- PbSe (linear extrapolation to 0 K, approximate, 0 K): optical gap (experimental) 0.14 eV
- In2O3 (film, F-doped, CVD film): optical gap (experimental) 3.5 eV
- AgGaGe5Se12 (photon energy at absorption coefficient 300 cm-1, optical absorption edge, 100 K): optical gap (experimental) 2.42 eV
- In2Se3 (film, γ, transmittance): optical gap (experimental) 2.15 eV
- Si (amorphous, film, approximate effective gap, absorption edge): optical gap (experimental) 1.6 eV
- BaTiO3 (film, sputtered polycrystalline, 35 nm grain size): optical gap (experimental) 3.53 eV
- Zn0.98Fe0.02O (direct gap, UV-vis Tauc plot): optical gap (experimental) 3.21 eV
- CdS (powder, diffuse reflectance Tauc plot): optical gap (experimental) 2.24 eV
- K0.5Bi0.5TiO3 (ceramic, direct-gap Tauc plot, UV-visible Tauc plot): optical gap (experimental) 3.01 eV
- CdS (optical absorption edge, 393 K): optical gap (experimental) 2.36 eV
- (LaCo)0.01(NaNb)0.99O3 (powder, direct transition fit, UV-visible absorption): optical gap (experimental) 2.74 eV
- Ni(OH)2 (film, p-type outer layer of passive film on Ni, pH 8.5 buffer, photocurrent spectroscopy): optical gap (experimental) 3.05 eV
- TiO2 (film, sol-gel, two layers, annealed at 300 C, porous): optical gap (experimental) 3.65 eV
- In2O3 (Ia-3, film, 8.6e+20 carriers per cm³, bixbyite, doped with 10 wt% SnO2, Burstein-Moss shifted, optical transmission): optical gap (experimental) 4.17 eV
- SnO2 (E parallel to c, along c, 298 K): optical gap (experimental) 3.77 eV
- SiC (F-43m, 3C, exciton gap, 2 K): optical gap (experimental) 2.39 eV
- CuCrO2 (film, delafossite, Mg and N co-doped, sputtered): optical gap (experimental) 3.52 eV
- AsSBr (absorption edge): optical gap (experimental) 2.67 eV
- Cu0.66Cr1.33O2 (film, delafossite, Cu-deficient, as deposited): optical gap (experimental) 3.22 eV
- FeSi2 (Cmce, β, direct, photothermal deflection spectroscopy): optical gap (experimental) 0.85 eV
- AgAl0.2Ga0.8O2 (powder): optical gap (experimental) 2.3 eV
- CdS0.41Te0.59 (film, direct, co-sputtered film, Tauc plot): optical gap (experimental) 1.4 eV
- ZnO (film, polycrystalline sputtered film, absorption edge): optical gap (experimental) 3.2 eV
- ZnO (film, sputtered, O2 flow 3 sccm, annealed 500 C, Tauc plot): optical gap (experimental) 3.28 eV